UO3 (γ, monoclinic) by measurement -> unit cell a = 6.89 Å, b = 6.89 Å, c = 19.94 Å
NdFeO3 (orthorhombic orthoferrite) by measurement -> unit cell a = 5.44 Å, b = 5.57 Å, c = 7.75 Å